## V2O5 (film, orthorhombic, indirect allowed transition, spray-pyrolysed film, Tauc plot)
Experimental results
optical gap: 2.33 eV

## WO3 (light polarised E parallel to [001], optical absorption, along [001], 300 K)
Experimental results
optical gap: 2.58 eV